Laboratory data

[experimental] Ag (polycrystal, 99.99% pure plate, 293 K): Young's modulus = 64.5 GPa
[experimental] Zr65Al7.5Ni10Cu7.5Pd10 (amorphous, bulk metallic glass): Young's modulus = 85 GPa
[experimental] Se (amorphous): Young's modulus = 10 GPa
[experimental] Al (along [111]): Young's modulus = 76.1 GPa
[experimental] Mg (hcp): Young's modulus = 44 GPa
[experimental] Be (wire or fibre, typical value): Young's modulus = 300 GPa
[experimental] CdS (P63mc, greenockite): Young's modulus = 42 GPa
[experimental] KBr (cubic): Young's modulus = 26.9 GPa
[experimental] Si (film, LPCVD polycrystalline film, 470 nm thick): Young's modulus = 151 GPa
[experimental] Al2O3 (ceramic, approximate value, 298 K): Young's modulus = 360 GPa
[experimental] Fe (Im-3m, polycrystal, bcc, average, 298 K): Young's modulus = 197 GPa
[experimental] Cu (approximate): Young's modulus = 121 GPa
[experimental] Al2O3 (ceramic, hot pressed, essentially pure tool ceramic): Young's modulus = 390 GPa
[experimental] SiC (ceramic, sintered, approximate typical value, density 3.1 g/cm3): Young's modulus = 380 GPa
[experimental] Ce0.45Nd0.45Fe3.5Co0.5Sb12 (polycrystal, skutterudite, p-type, nanograined, hot-pressed): Young's modulus = 129.7 GPa
[experimental] Mo (Im-3m, bcc, 1073 K): Young's modulus = 276 GPa